Measured properties

By experiment, one obtains for Ta (bcc, low-temperature term of two-exponential fit, for Ta) an activation energy of diffusion of 99 kcal/mol.